composition, source, unit cell
"Nd4Br6S3 (c-unique monoclinic setting, gamma 94.65 deg)", measured, c = 6.837 Å
"Ca3N2 (Ia-3, cubic D5_3)", measured, a = 11.38 Å
"In (I4/mmm, tetragonal, In type)", measured, "a = 4.599 Å, c = 4.947 Å"
"Ta5Si3 (P63/mcm, hexagonal, stabilized by carbon, nitrogen and boron)", measured, "a = 7.459 Å, c = 5.215 Å"
HgS (cinnabar), measured, "a = 4.14 Å, c = 9.49 Å"
Cs2HgSn3Se8 (orthorhombic), measured, "a = 7.92 Å, b = 12.666 Å, c = 18.538 Å"
Nb6W8O39 (P-4m2), measured, "a = 12.13 Å, c = 3.936 Å"
"Mg1.4Fe1.2Sn0.4O4 (Fd-3m, spinel, quenched from 900 C)", measured, a = 8.48 Å